Reported measurements

Researchers measured Be and found that its thermal conductivity is 208 W/(m K).
When TiC (face-centred cubic) is measured, the thermal conductivity is 17 W/(m K).
Researchers measured Sr0.45Ca0.45La0.1TiO3 (850 K) and found that its thermal conductivity is 3.7 W/(m K).
When Al2O3 (ceramic, 99.9% pure, translucent, 373 K) is measured, the thermal conductivity is 29 W/(m K).
When Al2O3 (ceramic, commercial substrate, density 3.8 g/cm3, 298 K) is measured, the thermal conductivity is 20 W/(m K).
Researchers measured WC (298 K) and found that its thermal conductivity is 84 W/(m K).
Researchers measured Cu0.71Zn0.29 (70Cu-30Zn brass by weight, 673 K) and found that its thermal conductivity is 116 W/(m K).
Researchers measured Cu0.706Zn0.294 (293 K) and found that its thermal conductivity is 130 W/(m K).
Researchers measured Si3N4 (ceramic, post-sintered reaction-bonded, Y2O3 + MgSiN2 additives, 0.2 wt% Al, 298 K) and found that its thermal conductivity is 66 W/(m K).
Researchers measured ZrO2 (ceramic, 1673 K) and found that its thermal conductivity is 2.7 W/(m K).
When B4C (ceramic) is measured, the thermal conductivity is 25 W/(m K).
When GdVO4 (I41/amd, zircon type, along c) is measured, the thermal conductivity is 11 W/(m K).
When UN (298 K) is measured, the thermal conductivity is 15 W/(m K).
Researchers measured Ni (1500 K) and found that its thermal conductivity is 83 W/(m K).
Researchers measured AlN (ceramic, substrate material) and found that its thermal conductivity is 200 W/(m K).
When Ba0.4Sr0.6PbO3 (perovskite, 673 K) is measured, the thermal conductivity is 2 W/(m K).
Researchers measured Al (173 K) and found that its thermal conductivity is 241 W/(m K).
Researchers measured Cu (pure, soft drawn, 173 K) and found that its thermal conductivity is 408 W/(m K).
When Ta (200 K) is measured, the thermal conductivity is 58 W/(m K).
Researchers measured Al2SiO5 (kyanite, along c, 422 K) and found that its thermal conductivity is 13 W/(m K).
When SiC (ceramic, hot-pressed, typical grade, 873 K) is measured, the thermal conductivity is 51 W/(m K).
Researchers measured Sn (normal state; typical value, depends on purity and specimen size, 0.6 K) and found that its thermal conductivity is 4500 W/(m K).
Researchers measured Be (polycrystal, grade O-30H, 107 K) and found that its thermal conductivity is 365 W/(m K).
Researchers measured W (bcc, 323 K) and found that its thermal conductivity is 178 W/(m K).